Reported measurements

When GaN (film, hexagonal, band-to-band emission peak, cathodoluminescence, 5.7 K) is measured, the band gap is 3.49 eV.

When Pb0.93Sn0.07Se (Fm-3m, NaCl type, 77 K) is measured, the band gap is 0.1 eV.

When Si (cubic, indirect, 300 K) is measured, the band gap is 1.11 eV.

Researchers measured GaN (approximate value, 298 K) and found that its band gap is 3.4 eV.

When Fe2O3 (hematite (α)) is measured, the band gap is 2.1 eV.

Researchers measured LuPO4 (approximate value) and found that its band gap is 8.27 eV.

When NiO (from high-temperature measurements, conductivity and photoconductivity) is measured, the band gap is 3.7 eV.

When Y2O3 (Ia-3, cubic C-type (bixbyite)) is measured, the band gap is 6.0 eV.

When As2S3 (direct, 300 K) is measured, the band gap is 2.68 eV.

Researchers measured Ga0.49In0.51P and found that its band gap is 1.93 eV.

Researchers measured ReSi1.75 (thermal gap from resistivity slope above 300 K, current along a, intrinsic resistivity) and found that its band gap is 0.16 eV.

When KSb (P21/c) is measured, the band gap is 0.82 eV.